Values from experiment

According to lab measurements, Ni0.76Al0.24 (500 K) has a Seebeck coefficient of 7.9 μV/K.

According to lab measurements, Cu (1000 K) has a Seebeck coefficient of 5.4 μV/K.

In the laboratory, W (300 K) shows a Seebeck coefficient of 1.4 μV/K.

In the laboratory, PtP2 (4.5e+18 carriers per cm³, n-type, grown from tin flux, carrier density varies between samples, 298 K) shows a Seebeck coefficient of -90 μV/K.

According to lab measurements, (Pb0.7Sr2Co0.3O3)(CoO2)1.79 (misfit layered, 298 K) has a Seebeck coefficient of 120 μV/K.

According to lab measurements, Bi2S3 (ceramic, 2.3e+16 carriers per cm³, undoped, n-type, 94.2% dense; carrier density at room temperature, 523 K) has a Seebeck coefficient of -514 μV/K.

In the laboratory, W (1000 K) shows a Seebeck coefficient of 18 μV/K.

According to lab measurements, HfSi2 (Cmcm, C49, 303 K) has a Seebeck coefficient of 30 μV/K.

According to lab measurements, Bi2Te3 (film, 9.5e+20 carriers per cm³, n-type, sputtered layered-structure film, 298 K) has a Seebeck coefficient of -70 μV/K.

According to lab measurements, Cu (absolute thermopower, smoothed reference values, 573 K) has a Seebeck coefficient of 3.3 μV/K.

In the laboratory, Ba7.81Ga15.72Si29.83 (6.3e+21 carriers per cm³, type I clathrate, n-type, 298 K) shows a Seebeck coefficient of -35 μV/K.

In the laboratory, Bi (along c, 273 K) shows a Seebeck coefficient of -110 μV/K.

According to lab measurements, Ho (500 K) has a Seebeck coefficient of 1.4 μV/K.

According to lab measurements, Bi2Te3 (polycrystal, 6e+19 carriers per cm³, n-type, ball milled 3 h, hot pressed or annealed 450 C) has a Seebeck coefficient of -127 μV/K.

In the laboratory, CeNi (value at the positive peak, 110 K) shows a Seebeck coefficient of 55 μV/K.

In the laboratory, Rb (300 K) shows a Seebeck coefficient of -10 μV/K.

According to lab measurements, Sb (rhombohedral, along bisectional axis, in the basal plane, 500 K) has a Seebeck coefficient of 53 μV/K.

According to lab measurements, Au (273 K) has a Seebeck coefficient of 1.8 μV/K.

According to lab measurements, Fe3Si has a Seebeck coefficient of -2 μV/K.

According to lab measurements, CoB (290 K) has a Seebeck coefficient of -51 μV/K.

According to lab measurements, Al63Cu25Fe12 (amorphous, film, sputtered film, approximate value, 300 K) has a Seebeck coefficient of -2.6 μV/K.

According to lab measurements, Sb (polycrystal, rhombohedral, 400 K) has a Seebeck coefficient of 47 μV/K.

In the laboratory, Pb0.985K0.015Te0.70Se0.25S0.05 (4.9e+19 carriers per cm³, p-type, K-doped, 298 K) shows a Seebeck coefficient of 33 μV/K.

In the laboratory, Pb (350 K) shows a Seebeck coefficient of -1.1 μV/K.

In the laboratory, Mo (273 K) shows a Seebeck coefficient of 4.6 μV/K.

In the laboratory, Pt (absolute, 300 K) shows a Seebeck coefficient of -5 μV/K.

In the laboratory, Cr3C2 shows a Seebeck coefficient of -6.7 μV/K.

According to lab measurements, MnAl3 has a Seebeck coefficient of -70 μV/K.

In the laboratory, Ti5O (400 K) shows a Seebeck coefficient of -3.1 μV/K.

In the laboratory, Ba (300 K) shows a Seebeck coefficient of 12 μV/K.

According to lab measurements, Ba (500 K) has a Seebeck coefficient of 28 μV/K.

In the laboratory, Mo (older Pb reference scale, 150 K) shows a Seebeck coefficient of 0.94 μV/K.